Reported measurements

[experimental] ZrH1.54: density = 5.7 g/cm³